Experimental results

## La3Ga5SiO14 (langasite, average of several studies, along a)
Measured results
static permittivity: 19.04

## KH2AsO4 (constant strain, along c)
Measured results
static permittivity: 20.6

## Ba2NaNb5O15 (orthorhombic tungsten bronze, along a, 298 K)
Measured results
static permittivity: 242

## SiO (amorphous, film, evaporated, at 1-1000 kHz)
Measured results
static permittivity: 6

## CuBr (γ, 298 K)
Measured results
static permittivity: 7.9

## BaTiO3 (ceramic, poled, along poling axis, constant stress)
Measured results
static permittivity: 1700

## AlN (ceramic, at MHz frequency)
Measured results
static permittivity: 8.8

## CaCO3 (R-3c, calcite, at about 100 MHz, along c)
Measured results
static permittivity: 8

## SiC (hexagonal (listed as wurtzite))
Measured results
static permittivity: 10.32

## La0.7167Ti0.85Al0.15O3 (ceramic, at 5.2 GHz)
Measured results
static permittivity: 57.7

## Ca0.4Nd0.4TiO3 (ceramic, at 3.2 GHz)
Measured results
static permittivity: 99

## BaTiO3 (P4mm, tetragonal, single-domain, constant stress, along c)
Measured results
static permittivity: 129

## BaSO4 (barite, at about 100 MHz, along a)
Measured results
static permittivity: 7.7

## CsH3(SeO3)2 (tensor component 22, at 0.1 MHz, 273 K)
Measured results
static permittivity: 63

## As2S3 (along a)
Measured results
static permittivity: 12.1

## Al2O3 (R-3c, ceramic, α, 99.9% pure, 3.99 g/cm3, at 1 MHz, 298 K)
Measured results
static permittivity: 10.1

## MgTiO3 (film, at 1 MHz, thick film sintered at 900 C)
Measured results
static permittivity: 18.3

## Mg2SiO4 (ceramic, at 1 MHz, bulk density 2.8 g/cm3)
Measured results
static permittivity: 6

## MgO (ceramic, 298 K)
Measured results
static permittivity: 8.1

## MnWO4 (component eps11, at 5 to 500 kHz, 298 K)
Measured results
static permittivity: 19.3

## Si3N4 (amorphous, 298 K)
Measured results
static permittivity: 7.2

## MnTa2O6 (ceramic, at microwave frequency)
Measured results
static permittivity: 20.3

## Pb(Mg0.2167Nb0.4333Ti0.35)O3 (ceramic, perovskite, poled ceramic, along poling axis, constant stress, along c, 298 K)
Measured results
static permittivity: 3270

## Bi3.15Nd0.85Ti3O12 (ceramic)
Measured results
static permittivity: 158

## DyBa2SnO5.5 (ceramic, complex cubic perovskite, at 13 MHz, approximate, sintered pellet)
Measured results
static permittivity: 11

## SiO2 (ceramic, at 1 MHz, weak field, 298 K)
Measured results
static permittivity: 4.5

## BaAl2Ti5O14 (ceramic, microwave frequency, sintered at 1350 C for 3 h)
Measured results
static permittivity: 35.8

## Nd0.5Na0.5TiO3 (ceramic, microwave frequency)
Measured results
static permittivity: 98

## InAs (labelled high frequency)
Measured results
static permittivity: 14.6

## EuF2 (at 1-300 kHz, 298 K)
Measured results
static permittivity: 7.7

## Ba(CoTi)1.2Fe9.6O19 (ceramic, M-type hexaferrite, at 10 MHz, 3 wt% Bi2O3 and 1.00 wt% Nb2O5 additives, 5.9% porosity)
Measured results
static permittivity: 14.72

## KNbO3 (orthorhombic, clamped, along axis 3, 298 K)
Measured results
static permittivity: 24